## Gd2Co14B (at 2 T, 4.2 K)
Experimental results
saturation moment per atom: 0.353 μB